Laboratory data

As measured, Co (polycrystal, sintered, 99.9% Co) is found to have a Young's modulus of 210 GPa.
As measured, Ti (without pores) is found to have a Young's modulus of 113 GPa.
As measured, Cu0.707Zn0.293 (polycrystal, annealed, water-quenched rod, 298 K) is found to have a Young's modulus of 101 GPa.
B4C (rhombohedral, 298 K) was studied experimentally, and its Young's modulus equals 445 GPa.
As measured, Cd (A3) is found to have a Young's modulus of 49.9 GPa.
As measured, SiC (ceramic, sintered plate, average of nine points) is found to have a Young's modulus of 390 GPa.
As measured, Ir (fcc, along [111]) is found to have a Young's modulus of 660 GPa.
As measured, MgO (ceramic, sample density 3.506 g/cm3, 298 K) is found to have a Young's modulus of 294.7 GPa.